PbCO3 (Pnma, cerussite, mean of 3 distances, for C-O) | measured | bond length 1.27 Å
LiVS2 (for V-S) | measured | bond length 2.43 Å